Values from experiment

Pt (fcc) was studied experimentally, and its volume thermal expansion coefficient equals 26.7 10⁻⁶/K. As measured, TiO2 (P42/mnm, rutile, 883 K) is found to have a volume thermal expansion coefficient of 31.6 10⁻⁶/K. As measured, NaF (89 to 194 K) is found to have a volume thermal expansion coefficient of 68 10⁻⁶/K. As measured, Cr2O3 (R-3c, corundum structure) is found to have a volume thermal expansion coefficient of 28.8 10⁻⁶/K. As measured, P4O10 (78 to 195 K) is found to have a volume thermal expansion coefficient of 170 10⁻⁶/K. As measured, Mn2SiO4 (298 K) is found to have a volume thermal expansion coefficient of 22.7 10⁻⁶/K. Cd (240 K) was studied experimentally, and its volume thermal expansion coefficient equals 92.4 10⁻⁶/K. As measured, Mg1.8Fe0.2SiO4 (olivine, 1000 K) is found to have a volume thermal expansion coefficient of 37.1 10⁻⁶/K. As measured, Al (400 K) is found to have a volume thermal expansion coefficient of 80 10⁻⁶/K. KCl (800 K) was studied experimentally, and its volume thermal expansion coefficient equals 157 10⁻⁶/K. As measured, NiAs2 (Pnnm, β, rammelsbergite, marcasite type, 300 K) is found to have a volume thermal expansion coefficient of 30 10⁻⁶/K. I2O5 (mean over range, 78 to 195 K) was studied experimentally, and its volume thermal expansion coefficient equals 80 10⁻⁶/K. As measured, H2O (ice Ih, 153.15 K) is found to have a volume thermal expansion coefficient of 78 10⁻⁶/K. As measured, Y2SiO5 is found to have a volume thermal expansion coefficient of 18 10⁻⁶/K. As measured, AlI3 (at about 0.9 of melting temperature) is found to have a volume thermal expansion coefficient of 220 10⁻⁶/K. As measured, Ge2Sb2Te5 (cubic) is found to have a volume thermal expansion coefficient of 62.4 10⁻⁶/K. KI was studied experimentally, and its volume thermal expansion coefficient equals 125 10⁻⁶/K. Bi (293 to 513 K) was studied experimentally, and its volume thermal expansion coefficient equals 40.2 10⁻⁶/K. As measured, Cs (273 to 296 K) is found to have a volume thermal expansion coefficient of 291 10⁻⁶/K. (Mg0.8Fe0.2)2SiO4 (Fd-3m, spinel, in vacuum, from Grüneisen-theory fit to measured V/V0, 502 K) was studied experimentally, and its volume thermal expansion coefficient equals 23.8 10⁻⁶/K. Na0.56Ca0.44Al1.44Si2.56O8 (plagioclase, 293 K) was studied experimentally, and its volume thermal expansion coefficient equals 13 10⁻⁶/K. WC (three times literature linear coefficient) was studied experimentally, and its volume thermal expansion coefficient equals 16.2 10⁻⁶/K. As measured, Al2O3 (R-3c, corundum, assessed fit to data, 298 K) is found to have a volume thermal expansion coefficient of 15.42 10⁻⁶/K. As measured, RbCl (Fm-3m, rock salt, 298 K) is found to have a volume thermal expansion coefficient of 119.4 10⁻⁶/K.